Laboratory data

Measurements on GdS (Fm-3m, NaCl structure, from measured elastic constants, elastic) yield a Debye temperature of 325 K.